Reported measurements

SmFeB4 (YCrB4 type, 298 K) by measurement -> unit cell a = 5.958 Å, b = 11.53 Å, c = 3.465 Å
Cu (Fm-3m, fcc) by measurement -> unit cell a = 3.597 Å
Mg2Ge (300 K) by measurement -> unit cell a = 6.38 Å
Eu2(SO4)3(H2O)8 (monoclinic) by measurement -> unit cell a = 13.566 Å, b = 6.781 Å, c = 18.334 Å
BiSeBr (SbSI type) by measurement -> unit cell a = 8.18 Å, b = 4.11 Å, c = 10.47 Å
InSe (P63/mmc, β, exfoliated flakes) by measurement -> unit cell a = 4 Å, c = 16.62 Å
BaB8O11(OH)4 (173 K) by measurement -> unit cell a = 7.908 Å, b = 13.939 Å, c = 10.047 Å
Cu5FeS4 (powder, low-temperature tetragonal bornite, slowly cooled, trace FeS present) by measurement -> unit cell c = 21.879 Å
Be12Cr (I4/mmm, D2b) by measurement -> unit cell a = 7.238 Å, c = 4.174 Å
NiAs2 (rammelsbergite) by measurement -> unit cell a = 3.54 Å, b = 4.79 Å
V3N (hexagonal close-packed) by measurement -> unit cell a = 2.835 Å, c = 4.541 Å
KAuCl4 by measurement -> unit cell a = 8.671 Å, b = 6.386 Å, c = 12.243 Å
DyRuB2 (orthorhombic LuRuB2 type) by measurement -> unit cell a = 5.886 Å, b = 5.3 Å, c = 6.352 Å
PtSb (P63/mmc, NiAs type (B8)) by measurement -> unit cell a = 4.14 Å, c = 5.48 Å
NiGa2O4 (Fd-3m, spinel, nearly inverse spinel) by measurement -> unit cell a = 8.26 Å
Cs2UO4 (ceramic, spark plasma sintered sample, 298 K) by measurement -> unit cell a = 4.392 Å, c = 14.833 Å